U6Ni is a metal (Eg = 0 eV).

The bandgap of UPt is 0 eV, as it is metallic.